Experimental results

Researchers measured BiCl (298 K) and found that its standard entropy is 94.5 J/(mol K).
Researchers measured SrCl2 (298 K) and found that its standard entropy is 117 J/(mol K).
When AlH3 (hexagonal, 298.15 K) is measured, the standard entropy is 30 J/(mol K).
Researchers measured C (Fd-3m, diamond, 298 K) and found that its standard entropy is 2.45 J/(mol K).
When ZnSO4 (rhombic, 298 K) is measured, the standard entropy is 110.5 J/(mol K).
Researchers measured SrSiO3 (C2, monoclinic, 298 K) and found that its standard entropy is 96.7 J/(mol K).
Researchers measured NbCl5 (polycrystal, 298.15 K) and found that its standard entropy is 214.05 J/(mol K).
When InBr (298 K) is measured, the standard entropy is 108.7 J/(mol K).
Researchers measured FeO (298 K) and found that its standard entropy is 60.79 J/(mol K).
Researchers measured Ca3Fe2Si3O12 (Ia-3d, andradite, 298 K) and found that its standard entropy is 316.35 J/(mol K).
Researchers measured Sb2S3 (298 K) and found that its standard entropy is 182.1 J/(mol K).
Researchers measured NH4N3 (solid, 298 K) and found that its standard entropy is 112.5 J/(mol K).
When ReCl3 (298.15 K) is measured, the standard entropy is 123.8 J/(mol K).
When Fe3O4 (magnetite, 298.15 K) is measured, the standard entropy is 145.73 J/(mol K).
Researchers measured Ca2SiO4 (Pnnm, β, 298 K) and found that its standard entropy is 127.6 J/(mol K).
When Zr (298 K) is measured, the standard entropy is 38.87 J/(mol K).